composition	core-level binding energy (experimental) [eV]
NiO (2p1/2, main peak, lower component, for Ni)	872
Na (1s, relative to vacuum level, for Na)	1074
Cr (3s, for Cr)	74.3
Rh (3d5/2, for Rh)	307.1